Reported measurements

compound, source, heat capacity [J/(mol K)]
"Ti (commercially pure, approximate)", measured, 25.2
CeO2 (323 K), measured, 68.1
NaBr (298 K), measured, 52.3
"PH4I (P4/nmm, tetragonal, 298.15 K)", measured, 110
ZnSnAs2 (chalcopyrite), measured, 96.4
MnO2 (pyrolusite), measured, 58.2
Zn (274 K), measured, 24.7
MoCl4 (298 K), measured, 118.3
Zn2GeO4 (298.15 K), measured, 131.86
KOH (298 K), measured, 65
"BeCl2 (alpha, 298 K)", measured, 64.85
"Ga (Cmce, A11)", measured, 26.07
"AlOOH (Pnma, diaspore, 298 K)", measured, 53.12
"FeS (P-62c, troilite, 298 K)", measured, 50.54
"Pb3(PO4)2 (hexagonal, 298 K)", measured, 257.94
Fe0.65Ni0.35 (293 K), measured, 28.4
Li3N (298 K), measured, 77.74
"NbO2 (tetragonal, 298 K)", measured, 57.63
"C70 (fullerene-C70, 298 K)", measured, 650
"Al (fcc, 298 K)", measured, 24.4
In2S3 (298 K), measured, 117.7
Au (at STP), measured, 25.6
"Al2SiO5 (Pnma, sillimanite, 298 K)", measured, 122.2
"Be2SiO4 (R-3, phenakite, 298.15 K)", measured, 93.5